Reported measurements

- Ir (Fm-3m, fcc): cohesive energy (lab-measured) 6.94 eV per atom
- Fe (Im-3m, α (bcc)): cohesive energy (lab-measured) 4.28 eV per atom
- Sr (Fm-3m, fcc): cohesive energy (lab-measured) 1.72 eV per atom
- BeF2: cohesive energy (lab-measured) 5.13 eV per atom
- FeF3: cohesive energy (lab-measured) 4.25 eV per atom
- Ga (sublimation energy): cohesive energy (lab-measured) 2.84 eV per atom
- Eu (Im-3m, bcc): cohesive energy (lab-measured) 1.9 eV per atom
- Cu2O: cohesive energy (lab-measured) 3.77 eV per atom
- C (graphite): cohesive energy (lab-measured) 7.38 eV per atom
- I (0 K): cohesive energy (lab-measured) 1.19 eV per atom
- Al2O3 (hexagonal, 0 K): cohesive energy (lab-measured) 6.342 eV per atom
- In (I4/mmm, body-centered tetragonal, 0 K): cohesive energy (lab-measured) 2.6 eV per atom
- NbC (Fm-3m, NaCl type): cohesive energy (lab-measured) 8.25 eV per atom
- Re (heat of sublimation to atoms): cohesive energy (lab-measured) 8.1 eV per atom
- Cd (hexagonal): cohesive energy (lab-measured) 1.16 eV per atom
- Ir (Fm-3m, fcc, 0 K): cohesive energy (lab-measured) 6.93 eV per atom
- Nb (Im-3m, bcc, heat of sublimation at 0 K, 0 K): cohesive energy (lab-measured) 7.45 eV per atom
- Br (solid): cohesive energy (lab-measured) 1.22 eV per atom
- Tm (hexagonal): cohesive energy (lab-measured) 2.42 eV per atom
- VN (Fm-3m, NaCl type): cohesive energy (lab-measured) 6.34 eV per atom
- Kr (fcc): cohesive energy (lab-measured) 0.116 eV per atom
- Na (heat of sublimation at 25 C, 298 K): cohesive energy (lab-measured) 1.12 eV per atom
- PdH: cohesive energy (lab-measured) 3.29 eV per atom
- SiC (β (cubic)): cohesive energy (lab-measured) 6.34 eV per atom